Measured properties

compound	superconducting temperature (experimental) [K]
Be22Re (cubic)	9.65
LaMo6S8	5.8
Tb0.2Y0.8Ni2B2C	11.4
Nb (bulk metal, grade Nb1, zero field)	8.84
(La0.9Sr0.1)2CuO4 (approximate composition, near Sr solubility limit)	40
Sn (β (white))	3.722
YBa2Cu3O7 (approximate, oxygen content about 7.0)	90
Hg (solid, zero field)	4.16
Mg1.14Mo6S8 (Chevrel phase)	3.5
Bi2Sr2CuO6 (Bi-2201, approximate, typical value)	10
Sn	3.7
Zr75Rh25 (amorphous, metallic glass)	4.55
Sr2CuO2F2.6 (fluorine content estimated)	46
Nb3Ge (Pm-3n, film, A15, CVD film)	20.1
MnU6 (tetragonal)	2.32
HfMo2 (hP24 (Ni2Mg type, printed Ni2Mn))	0.05
Sr0.9La0.1CuO2 (infinite-layer)	42
Nb3Ir (film, A15, as-evaporated stoichiometric film, 200 nm, unirradiated)	1.8
Bi2Sr2Ca2Cu3O10 (Bi-2223, optimally doped)	110
TlSr2Y0.5Ca0.5Cu2O7 (P4/mmm, maximum value)	90
TaS2	0.8
Tl1.79Ba2CaCu2O7.49 (tetragonal, as-quenched, prepared in gold foil)	83
YBa2Cu3O7 (film, inductive, 10% drop, post-annealed film on LaAlO3)	88.5
Nd1.855Ce0.145CuO4 (film, completion of transition, (1-10) film on SrTiO3, optimally annealed)	6.3
ThPd2B2C (I4/mmm, LuNi2B2C type)	14.5
Bi2Sr2CaCu2O8 (Bi-2212, underdoped by oxygen reduction, hole concentration about 0.14, oxygen content 8+delta)	79
Fe3Re2 (P42/mnm, D8_b, σ-phase)	6.6
YBa2Cu3O7 (optimally doped, oxygen content 7-delta, 0.26% Zn and 0.4% Mg substituted on planar Cu sites)	82
LaPt1.85Ge2.15 (P4/nmm)	1.85
HgBa2Ca2Cu3O8 (oxygen excess, O8+delta)	133
Ti0.985Fe0.015 (α^m (martensitic, hexagonal), transition midpoint)	2.8
Be22Mo (Be22Re type)	2.51